Values from experiment

[measured] Cu (film, at 190 nm, evaporated): extinction coefficient = 1.4
[measured] Au (film, at 1070 nm): extinction coefficient = 7.1